[measured] B4Si: Knoop hardness = 22.9 GPa
[measured] SiC (ceramic, typical commercial ceramic): Knoop hardness = 27.5 GPa
[measured] TiN (Fm-3m, rocksalt): Knoop hardness = 18 GPa
[measured] HfO2: Knoop hardness = 9.5 GPa
[measured] SiC (ceramic, mainly 6H, hot pressed at 2100 C with 0.5 wt% B4C and 2 wt% C, density 3.19 g/cm3, 298 K): Knoop hardness = 20.8 GPa
[measured] SiC: Knoop hardness = 24.8 GPa
[measured] SiC (ceramic, HK1, major grains in reaction-bonded SiC): Knoop hardness = 20.3 GPa
[measured] TiO2: Knoop hardness = 10 GPa